| compound | superconducting temperature [K], experimental |
|---|---|
| YBa2(Cu0.96Fe0.04)3O6.8 | 76 |
| Al2NNb3 (A13) | 1.3 |